[measured] CuSO4(H2O)5 (298 K): density = 2.3 g/cm³
[measured] H2O (ice Ic): density = 0.93 g/cm³
[measured] Cu(BrO3)2(H2O)6: density = 2.583 g/cm³
[measured] Ba2TiSi2O8 (fresnoite, synthetic): density = 4.45 g/cm³
[measured] MgFe2O4 (Fd-3m, spinel, X-ray density from JCPDS card): density = 4.523 g/cm³
[measured] Bi2Mo3O12 (α, monoclinic): density = 6.14 g/cm³
[measured] Mg(PO3OH)(H2O)3 (Pbca, newberyite, measured specific gravity): density = 2.1 g/cm³
[measured] PbWO4 (I41/a, stolzite, calculated from unit cell): density = 8.4 g/cm³
[measured] GaS (P63/mmc): density = 3.864 g/cm³
[measured] NaCl (Fm-3m, halite, printed as specific gravity): density = 2.16 g/cm³
[measured] Nd2S3: density = 5.5 g/cm³
[measured] NaNO2 (printed as relative density): density = 2.168 g/cm³
[measured] Tl2O: density = 10.45 g/cm³
[measured] K2NClO3 (Pnma, X-ray density): density = 2.64 g/cm³
[measured] SiO2 (P63/mmc, β-tridymite, high-temperature form): density = 2.197 g/cm³
[measured] TaC (Fm-3m, NaCl type, theoretical (X-ray) density): density = 14.53 g/cm³